Q: What reflectance has been measured for Al (film, at 1500 nm, freshly evaporated mirror coating)?
A: 97 %.

Task: give the experimental result for Mn (at 579 nm).
Answer: reflectance 64 %

Task: give the experimental result for NaCl (at 23000 nm, rock salt, residual-ray band).
Answer: reflectance 2.1 %

Q: What reflectance has been measured for Fe2O3 (at 535 nm, α)?
A: 29 %.